Laboratory data

GaAs (deep donor, for EL2 (As antisite-As vacancy complex)) by measurement -> defect level below the conduction band 0.76 eV
Si (diamond, donor, substitutional, for P) by measurement -> defect level below the conduction band 0.044 eV
Si (quenched, float zone, for Ni) by measurement -> defect level below the conduction band 0.14 eV
GaN (deep trap associated with Si, not the shallow donor, for Si) by measurement -> defect level below the conduction band 0.37 eV
GaN (average of reported trap levels, for N interstitial) by measurement -> defect level below the conduction band 0.79 eV
CdSe (film, donor, activation energy, annealed solution grown film, for Cd) by measurement -> defect level below the conduction band 0.015 eV
CaF2 (divalent rare-earth ion, photoionization threshold, for Pr, 300 K) by measurement -> defect level below the conduction band 1.3 eV
Si (S0 (neutral charge state) deep level, thermal emission activation energy, for S) by measurement -> defect level below the conduction band 0.3 eV
GaN (acceptor, undoped n-type, 10 MeV electron-irradiated, trap activation energy, for N interstitial) by measurement -> defect level below the conduction band 1 eV
Si (double donor, second ionisation (+/2+), approximate, oxygen complex formed near 450 C, for oxygen thermal donor) by measurement -> defect level below the conduction band 0.12 eV
GaAs (simple donor, for C) by measurement -> defect level below the conduction band 0.006 eV
SiC (P63mc, 4H, EH6/7 center, epitaxial layer, for C vacancy) by measurement -> defect level below the conduction band 1.6 eV
C (film, diamond, donor, approximate value, for P) by measurement -> defect level below the conduction band 0.6 eV
C (Fd-3m, diamond, donor, single substitutional, type Ib, for N) by measurement -> defect level below the conduction band 1.7 eV
CdS (donor, for Cl) by measurement -> defect level below the conduction band 0.03 eV
Si (acceptor, irradiated bulk Si, for C interstitial-C substitutional pair) by measurement -> defect level below the conduction band 0.11 eV
Ge (donor ionisation energy, for As) by measurement -> defect level below the conduction band 0.014 eV
GaAs (donor, for Se) by measurement -> defect level below the conduction band 0.0059 eV
ZnO (donor, interstitial, for H) by measurement -> defect level below the conduction band 0.05 eV
Si (charge transition 0/-, for oxygen-vacancy pair (A centre)) by measurement -> defect level below the conduction band 0.17 eV
SrSi2O2N2 (electron trap, 3+/2+ transition, Sr site, for Dy) by measurement -> defect level below the conduction band 1.2 eV
GaP (F-43m, zincblende, recombination centre, Zn on Ga site, O on P site, for Zn-O complex) by measurement -> defect level below the conduction band 0.3 eV
Si (acceptor, substitutional, mean of several groups, for Pd) by measurement -> defect level below the conduction band 0.21 eV
Si (electron-irradiated, for oxygen-vacancy complex (A center)) by measurement -> defect level below the conduction band 0.16 eV